Values from experiment

By experiment, one obtains for PbO (massicot, 300 K) a unit cell of a = 5.49 Å, b = 4.75 Å, c = 5.89 Å.
Measurements on HfW2O8 (cubic, 396 K) yield a unit cell of a = 9.12 Å.
By experiment, one obtains for CaLa2S4 (I-43d) a unit cell of a = 8.69 Å.
Measurements on LaCu3Mn4O12 (Im-3, cubic AA'3B4O12-type perovskite) yield a unit cell of a = 7.33 Å.
By experiment, one obtains for FeSb2O4 (schafarzikite) a unit cell of a = 8.59 Å, c = 5.91 Å.
Measurements on Sb4O4(OH)2(SO4) (klebelsbergite) yield a unit cell of a = 5.77 Å, b = 11.27 Å, c = 14.89 Å.
Measurements on ErBa2Cu3O7 (nominal O7) yield a unit cell of a = 3.82 Å.
Measurements on Na (Im-3m, bcc, 5 K) yield a unit cell of a = 4.22 Å.